Experimental results

| compound | Poisson's ratio, measured |
|---|---|
| TiO2 | 0.27 |
| ZrSiO4 (zircon, metamict, metamict (radiation-damaged), Hill average from single-crystal elastic constants, 298 K) | 0.295 |
| Al2O3 (ceramic, representative value for sintered bodies) | 0.23 |
| Al (refined aluminium) | 0.35 |
| Al (high purity, annealed) | 0.34 |
| Nb (bcc) | 0.39 |
| Ni (Fm-3m, A1 (fcc)) | 0.304 |
| TiC | 0.19 |
| Tl | 0.45 |
| NaAlSi3O8 (albite) | 0.252 |
| Mg | 0.29 |
| SiC (ceramic, hot-pressed, grade SiC-SC-1RN) | 0.154 |
| Pt (polycrystal, pure, cast, 291 K) | 0.387 |
| Au (polycrystal, cast, 99.99% pure) | 0.42 |
| CoO (Fm-3m, rock salt, from stiffness constants, along [100]) | 0.36 |
| C (Fd-3m, diamond, along [100], 298 K) | 0.1 |
| C (graphite, stress along c, in-plane contraction, from compliances, along c) | 0.012 |
| Zn (polycrystal, wrought, commercial purity) | 0.25 |
| Al (single crystal or bulk) | 0.33 |
| W (bcc, tension along [111], derived from measured elastic constants, along [111], 298 K) | 0.29 |
| Mn (I-43m, A12) | 0.236 |
| BeO (ceramic, α, 99% BeO ceramic, density 2.90 g/cm3) | 0.26 |
| La (298 K) | 0.26 |
| Au (fcc, tension along [100], derived from measured elastic constants, along [100], 298 K) | 0.46 |